Values from experiment

| composition | density [g/cm³], measured |
|---|---|
| Mg6Fe2(CO3)(OH)16(H2O)4 (P63/mmc, sjögrenite, measured specific gravity) | 2.11 |
| NaMg3Al6B3Si6O27(OH)4 (R3m, dravite (tourmaline), 298 K) | 3.004 |
| CdGa2Te4 (I-4) | 5.771 |
| Cu2Ce2(UO2)(CO3)5(OH)2(H2O)1.5 (P6/mmm, astrocyanite-(Ce), calculated from X-ray cell; natural, Nd-bearing) | 3.95 |
| SiO2 (not fused silica) | 2.6 |
| MnCO3 (rhodochrosite, natural mineral, specific gravity) | 3.7 |
| La2.1Pb2Bi5.9S14 (calculated from lattice parameters) | 6.553 |
| Cu6SnMoS8 (hemusite) | 4.47 |
| Cu2O (cuprite) | 6.15 |
| KFe(SO4)2(H2O)12 (alum) | 1.83 |
| Ag0.93Cu1.07S (I, cubic, 469 K) | 6.282 |
| CaHPO4(H2O)2 (Cc, brushite) | 2.32 |
| Er (298 K) | 9.039 |
| YBa2Cu3O6.67 (Pmmm) | 6.28 |
| N2 (α-cubic, 20.6 K) | 1.0265 |
| KSb (P21/c) | 3.52 |